Laboratory data

| composition | isomer shift [mm/s], measured |
|---|---|
| KFe3(SO4)2(OH)6 (jarosite, against metallic Fe; octahedral Fe3+, for Fe, 298 K) | 0.4 |